Laboratory data

[lab-measured] SiC (4H, cubic site, n-type 50 um epilayer, for Ti): defect level below the conduction band = 0.17 eV